Bandgap
- YCoC: 0 eV
- yttrium palladium borocarbide (YPd₂B₂C): 0 eV